By experiment, one obtains for NiS (hexagonal, approximate, at nonmetal-metal transition, on heating) a Néel temperature of -9 °C. By experiment, one obtains for Fe2O3 (hematite) a Néel temperature of 675 °C. Measurements on LaFeO3 yield a Néel temperature of 480 °C. Measurements on Fe2O3 (hematite, canted antiferromagnet) yield a Néel temperature of 675 °C. Measurements on FeO(OH) (goethite, approximate, listed as Curie temperature) yield a Néel temperature of 125 °C. By experiment, one obtains for MnO (face centered cubic) a Néel temperature of -151 °C. By experiment, one obtains for La2CuO4 (vacuum annealed, minimal oxygen content) a Néel temperature of 53 °C.